Measured properties

| compound | unit cell, measured |
|---|---|
| Mn2As (P-62m, Fe2P type) | a = 6.363 Å, c = 3.678 Å |
| FeSi2 (tetragonal) | a = 2.69 Å, c = 5.134 Å |
| YFe6.1Ga5.9 (I4/mmm, ThMn12 type) | a = 8.632 Å, c = 5.083 Å |
| Co2MnGe (Fm-3m, film, L2_1 Heusler, 100 nm film, (110) textured, on V seed layer) | a = 5.75 Å |
| CaCdNaYF8 (Fm-3m, fluorite, metal atoms statistically distributed) | a = 5.432 Å |
| Bi2.5Nd0.5Ti1.5W0.5O9 (powder, orthorhombic Aurivillius m=2) | a = 5.392 Å, b = 5.374 Å, c = 24.842 Å |
| Pd5Sb2 (stibiopalladinite, hexagonal) | a = 7.59 Å, c = 28.11 Å |
| Sr(Li0.5Os0.5)O3 (Fm-3m, (NH4)3FeF6 type) | a = 7.86 Å |
| CaAl2Si6O16(H2O)4 (yugawaralite) | a = 6.72 Å, b = 13.98 Å, c = 10.05 Å |
| Cu6Fe2SnS8 (mawsonite, tetragonal, larger tetragonal cell, c = 1071.1 pm) | a = 10.745 Å |
| FeO (Fm-3m, wustite) | a = 4.311 Å |
| Cr3C2 (Cr3C2 type, orthorhombic) | a = 2.82 Å, b = 5.52 Å, c = 11.46 Å |
| Y3Co1Ni12B2 (P6/mmm, 298 K) | a = 4.958 Å, c = 10.906 Å |
| AlAsO4 (tetragonal, doubled c cell, prepared at 9 GPa and about 900 C) | a = 4.359 Å, c = 5.637 Å |
| La2Cu0.5Mn1.5O6 (powder, orthorhombic perovskite, 298 K) | a = 5.499 Å, b = 7.788 Å, c = 5.534 Å |
| NiCo2S4 (Fd-3m, spinel) | a = 9.384 Å |
| LaGa2 (AlB2 type) | a = 4.32 Å, c = 4.4 Å |
| Pu (Im-3m, ε (bcc), 803 K) | a = 3.642 Å |
| Cr3P (I-4, Fe3P type) | a = 9.15 Å, c = 4.57 Å |
| NaCN (Fm-3m, rock-salt) | a = 5.89 Å |
| Rb2KMoO3F3 (Fm-3m, cubic, 328 K) | a = 8.945 Å |
| LiAlSiO4 (high eucryptite, hexagonal) | a = 5.24 Å, c = 11.13 Å |
| (NH4)4NaFe2(SO4)4Cl(OH)2 (I41/acd, adranosite-(Fe)) | a = 18.261 Å, c = 11.562 Å |
| Rb2Pt(CN)4(H2O)1 (orthorhombic) | a = 9.99 Å, b = 13.61 Å, c = 7.37 Å |
| CdF2 (Fm-3m, fluorite) | a = 5.389 Å |
| NbS2Cl2 (NbS2Cl2 type, monoclinic, C2/m cell) | a = 6.301 Å |
| CeRh3B (Pm-3m, anti-perovskite) | a = 4.188 Å |
| Al71.5Ni15.5Co13 (decagonal quasicrystal, S1 superstructure, period along tenfold axis, rounded, along c) | c = 8 Å |
| Ga2O3 (β) | a = 12.214 Å, b = 3.037 Å, c = 5.798 Å |
| Ba (Im-3m, bcc, 298 K) | a = 5.01 Å |
| Ni12P5 (I4/m, LT, Ni12P5 type, annealed at 700 C, with Ni2P) | a = 8.647 Å, c = 5.072 Å |
| Fe3SmH4.2 (R-3m, Be3Nb type) | a = 5.4 Å, c = 27.09 Å |